SnF2 (298 K) | measured | formation enthalpy -686.18 kJ/mol
HfN | measured | formation enthalpy -371 kJ/mol
TiCl3 (trigonal) | measured | formation enthalpy -732 kJ/mol
Al2O3 (298.15 K) | measured | formation enthalpy -1676 kJ/mol
SiC (P63mc, 6H) | measured | formation enthalpy -63.5 kJ/mol
CaHPO4(H2O)2 (brushite, 298 K) | measured | formation enthalpy -2409 kJ/mol
Zn(OH)2 (298 K) | measured | formation enthalpy -642 kJ/mol
Cu9TlTe5 (298 K) | measured | formation enthalpy -253.8 kJ/mol
AgI | measured | formation enthalpy -63.47 kJ/mol
CrCl3(H2O)6 (C2/c, [Cr(H2O)4Cl2]Cl·2H2O isomer, 298 K) | measured | formation enthalpy -2430 kJ/mol
ScBr3 (298 K) | measured | formation enthalpy -749 kJ/mol
UO3 (298 K) | measured | formation enthalpy -1230.7 kJ/mol
PbO (298 K) | measured | formation enthalpy -230 kJ/mol
HfB2 (298 K) | measured | formation enthalpy -329 kJ/mol
Hg2Cl2 (298 K) | measured | formation enthalpy -265.22 kJ/mol
NaBH4 (298.15 K) | measured | formation enthalpy -191.84 kJ/mol